compound	unit cell (experimental)
LaAlO3 (perovskite, pseudocubic, 298 K)	a = 3.791 Å
Ba7.96Ga15.99Sn30.05 (I-43m, type-VIII clathrate, 300 K)	a = 11.6 Å
TiPt (α, B19)	b = 2.76 Å
CsV(SO4)2(H2O)12 (Pa-3, β-alum)	a = 12.452 Å
Am (P63/mmc, α, double hexagonal close packed, sample contained 1.6% Ba, 298 K)	a = 3.474 Å, c = 11.25 Å
Ce (β, hexagonal)	a = 3.68 Å, c = 11.92 Å
Cu3SnS4 (kuramite)	a = 5.445 Å, c = 10.75 Å
NaNO2 (298 K)	a = 3.6 Å, c = 5.35 Å
PbSb4Te7 (trigonal)	a = 4.306 Å, c = 24.017 Å
Sm2O3 (monoclinic)	a = 14.177 Å, b = 3.633 Å, c = 8.847 Å
Y2BaCuO5 (orthorhombic, fresh sample)	a = 12.177 Å, b = 5.657 Å, c = 7.13 Å
BiCuTeO (P4/nmm, tetragonal layered)	a = 4.038 Å, c = 9.518 Å
GdCl3(H2O)6 (298 K)	b = 6.53 Å
Ba2TiSi2O8 (film, tetragonal, sol-gel film on Si(100), annealed at 890 C, 298 K)	a = 8.36 Å, c = 5.15 Å
CuGa0.25In0.75S0.5Se1.5 (film, chalcopyrite, sphalerite subcell, spray-pyrolysed)	a = 5.71 Å
RhP3 (Im-3, powder, D02)	a = 7.996 Å
La0.6Ca0.4CoO3 (Pm-3m, powder, cubic perovskite)	a = 3.818 Å
Na2Al2Si3O10(H2O)2 (natrolite)	a = 18.35 Å, b = 18.7 Å, c = 6.61 Å
MnMoO4 (α)	a = 10.469 Å
BaZrO3 (cubic)	a = 4.193 Å
Li4SnS4 (orthorhombic)	a = 14.305 Å, b = 7.899 Å, c = 6.328 Å
TiO2 (I41/amd, anatase)	a = 3.79 Å, c = 9.51 Å
TlNb2O5F (Fd-3m, powder, pyrochlore-related, 298 K)	a = 10.49 Å
KMn8O16 (cryptomelane)	a = 9.956 Å, b = 2.871 Å, c = 9.706 Å